Experimental results

According to lab measurements, Al2O3 (corundum) has a hardness of 2100 kgf/mm². According to lab measurements, ZrC has a hardness of 2100 kgf/mm².